Reported measurements

[experimental] Pd (673 K): linear thermal expansion coefficient = 12.78 10⁻⁶/K
[experimental] UN (face-centered cubic, 1273 K): linear thermal expansion coefficient = 9.4 10⁻⁶/K
[experimental] Cr (100 K): linear thermal expansion coefficient = 2.5 10⁻⁶/K
[experimental] SiC (beta, CVD material, 298 K): linear thermal expansion coefficient = 2.4 10⁻⁶/K